Measured properties

formula	Grüneisen parameter (lab-measured)
SiO2 (quartz)	0.57
Si (298 K)	0.45
SiO2 (α)	0.7
CaF2 (Fm-3m, fluorite, 194.15 K)	1.736
GaAs (220 K)	0.75
Tl (298 K)	2.73
Li	0.81
Au (fcc, from expansion, compressibility and heat capacity, 298 K)	3.03
RbF (Fm-3m, NaCl structure, 298 K)	1.37
Ge (Fd-3m, diamond)	0.77
Cr (Im-3m, bcc)	0.94
NaCl (Fm-3m, NaCl structure, high-temperature limit)	1.57
Al (commercial-purity Al 1060, 293 K)	2.01
LiBr (Fm-3m, NaCl structure)	1.94
BaO (Fm-3m, rock salt, 296 K)	1.598
SiO2 (alpha-quartz, 298 K)	0.703
Ni (close-packed)	1.8
CuCl (F-43m, zincblende, low-temperature limit)	-2.3
Ho2O3 (Ia-3, polycrystal, Mn2O3 type, 298 K)	1.134
KCl (from expansion and compressibility, Cv taken as 3R)	1.53
Rb (Im-3m, bcc)	1.48
Be (at normal volume (V/V0 = 1))	1.17
CaO (300 K)	1.35
Rb (from expansion, compressibility and heat capacity, 298 K)	1.48